Experiment gives Os a cohesive energy of 788.5 kJ/mol. Experiments find that NaCl (not a direct heat of vaporisation) has a cohesive energy of 640 kJ/mol. Experiments find that Li (sublimation enthalpy) has a cohesive energy of 155.2 kJ/mol. Experiments find that Cu (sublimation enthalpy at 25 C, 298 K) has a cohesive energy of 341.1 kJ/mol. Experiment gives Ti (enthalpy of atomization at 25 °C, 298 K) a cohesive energy of 469 kJ/mol. Experiment gives Ni (fcc, atomisation enthalpy at 298 K, 298 K) a cohesive energy of 423.8 kJ/mol. Experiments find that Tl (atomization enthalpy of standard state, 298 K) has a cohesive energy of 182.2 kJ/mol. Experiments find that Zn (enthalpy of atomisation) has a cohesive energy of 130.7 kJ/mol.